Reported measurements

By experiment, one obtains for FeS (P63/mmc, α, NiAs type) a unit cell of a = 3.436 Å, c = 5.858 Å.
Measurements on BeF2 (tetragonal C9 type) yield a unit cell of a = 6.6 Å, c = 6.74 Å.
By experiment, one obtains for TaSb2 (NbAs2 type) a unit cell of a = 10.222 Å, b = 3.645 Å, c = 8.291 Å.
Measurements on K0.2Na0.8AlSi3O8 (powder, high-temperature triclinic alkali feldspar, synthetic) yield a unit cell of a = 8.243 Å, b = 12.927 Å, c = 7.14 Å.